Experimental results

By experiment, one obtains for Au (film, free-standing film, about 1 um thick) a Young's modulus of 57 GPa.

By experiment, one obtains for Fe (along [111]) a Young's modulus of 273 GPa.

Measurements on W (Im-3m, bcc, along [110]) yield a Young's modulus of 389 GPa.

By experiment, one obtains for La (polycrystal, 298 K) a Young's modulus of 37 GPa.